Experimental results

CdS (hexagonal, 298 K) | measured | piezoelectric coefficient d31 -5.18 pC/N
PbTi0.3724Zr0.5194V0.0882Cd0.01W0.01O3 (ceramic, poled) | measured | piezoelectric coefficient d31 -75 pC/N
PbZn0.3033Nb0.6067Ti0.09O3 (rhombohedral perovskite, transverse, poled along pseudocubic [111], 298 K) | measured | piezoelectric coefficient d31 -194 pC/N
ZnO | measured | piezoelectric coefficient d31 -5.12 pC/N
ZnO (P63mc, wurtzite) | measured | piezoelectric coefficient d31 -5.43 pC/N
Pb0.85Ca0.11Sr0.04Ti0.96Fe0.04O3 (ceramic, poled at 6 kV/mm) | measured | piezoelectric coefficient d31 -11 pC/N